Experimental results

| composition | density [g/cm³], experimental |
|---|---|
| ZnS (F-43m, zincblende, given as specific gravity, 298 K) | 4.102 |
| (K2S2O3)3(H2O) (monoclinic, listed as specific gravity) | 2.23 |
| Ag2S (argentite) | 7.2 |
| Ni5.46GeSe2 (tetragonal, 298 K) | 7.73 |
| TlCl (cubic, 293 K) | 7 |
| Fe3O4 (synthetic, aggregate of large crystals) | 5.2 |
| SnO2 (cassiterite) | 6.85 |
| GeTe (298 K) | 6.17 |
| ZnEuGeS4 (orthorhombic, calculated from X-ray cell) | 4.305 |
| C (amorphous, film, tetrahedral amorphous carbon (ta-C)) | 3.26 |
| Mo (298 K) | 10.21 |
| Am (β, 293 K) | 13.65 |
| TiBr4 (β, 298 K) | 3.37 |
| SrI2 | 4.5 |
| AsS (realgar, specific gravity) | 3.48 |
| CdO (Fm-3m, halite structure, calculated from X-ray cell) | 8.24 |
| Sb (given as specific gravity, 298 K) | 6.684 |
| UNi5 | 11.31 |
| Nb3Os | 11.59 |
| Ca2Zn4Fe8(PO4)9(OH)9(H2O)16 (jungite) | 2.84 |
| Na (solid, 85 K) | 1.0066 |
| CsCeGeS4 (orthorhombic, X-ray density) | 3.954 |
| FeTa2O6 (ferrotantalite, mineral) | 7.95 |
| Zn (P63/mmc, hcp, 293 K) | 7.135 |
| Mg (polycrystal, stir cast, 0.11 vol.% porosity) | 1.738 |
| PdS2 (orthorhombic) | 4.75 |
| Ag0.85Cd0.15 | 10.1 |
| Li7Cd4.5Ge4Se16 (orthorhombic, 153 K) | 4.453 |
| Ca(NO3)2(H2O)4 (nitrocalcite) | 1.9 |
| Y3Al5O12 (298 K) | 4.56 |
| SiO2 (low tridymite, 296 K) | 2.3 |
| Pa (298 K) | 15.37 |